Measured properties

Researchers measured Sr2SiO4 (β, monoclinic, labelled high-temperature form) and found that its unit cell is a = 9.753 Å, b = 7.078 Å, c = 5.661 Å.